## LiTaO3 (trigonal (3m))
Measured results
piezoelectric coefficient d31: -2 pC/N

## CdS
Measured results
piezoelectric coefficient d31: -5.2 pC/N